Laboratory data

## SN (polymeric (SN)x, shorter of two alternating chain bonds, for S-N)
Lab-measured results
bond length: 1.59 Å

## As2(SO4)3 (oxygen shared with sulfate, average, for As-O)
Lab-measured results
bond length: 1.83 Å

## Ne (Fm-3m, fcc, for Ne-Ne)
Lab-measured results
bond length: 3.16 Å

## KCuF3 (I4/mcm, tetragonal distorted perovskite, short bond of Jahn-Teller distorted octahedron, for Cu-F)
Lab-measured results
bond length: 1.89 Å

## HI3O8 (I=O in HOIO2 unit, second of two, for I-O)
Lab-measured results
bond length: 1.81 Å

## Na2B18Se16 (P-3, average, bridging Se, BSe3 unit, for B-Se, 298 K)
Lab-measured results
bond length: 1.924 Å

## Fe90Zr10 (amorphous, annealed at 623 K, shorter of two fitted subshells, for Zr-Zr, 298 K)
Lab-measured results
bond length: 3.02 Å

## Fe (Im-3m, δ, bcc, A2, high-temperature phase, stable above 1665 K, for Fe-Fe)
Lab-measured results
bond length: 2.5388 Å

## K2ReH9 (average Re-H distance, for Re-H)
Lab-measured results
bond length: 1.68 Å

## K2Re2Cl8(H2O)2 (for Re-Re)
Lab-measured results
bond length: 2.242 Å

## BiVO4 (pucherite, for Bi-O)
Lab-measured results
bond length: 2.19 Å

## BiVO4 (pucherite, for V-O)
Lab-measured results
bond length: 1.76 Å

## AuSb2 (cubic, for Au-Sb)
Lab-measured results
bond length: 2.76 Å

## CoTe (P63/mmc, NiAs type, for Co-Te)
Lab-measured results
bond length: 2.62 Å

## WOCl4 (for W-Cl)
Lab-measured results
bond length: 2.29 Å

## ZrSe2 (CdI2 type, for Zr-Se)
Lab-measured results
bond length: 2.67 Å

## CaF2 (8-coordinate Ca, cube, for Ca-F)
Lab-measured results
bond length: 2.365 Å

## W0.5N (R-3m, film, δ_R^V, for N-N)
Lab-measured results
bond length: 1.71 Å

## Al3Ge2NiY3 (P-62m, ordered Fe2P-type variant, for Ni-Al)
Lab-measured results
bond length: 2.608 Å

## K4Mo(CN)8(H2O)2 (average, for Mo-C)
Lab-measured results
bond length: 2.15 Å

## Ba3NiO4 (R-3c, for Ni-O)
Lab-measured results
bond length: 1.96 Å

## KAlF4 (P4/mbm, tetragonal, equatorial F, 4 bonds, for Al-F)
Lab-measured results
bond length: 1.817 Å

## (NSCl)3 (within trimeric ring molecule, for S-Cl)
Lab-measured results
bond length: 2.15 Å

## CsH3(SeO4)2 (mean, O is hydrogen-bond acceptor, for Se-O)
Lab-measured results
bond length: 1.616 Å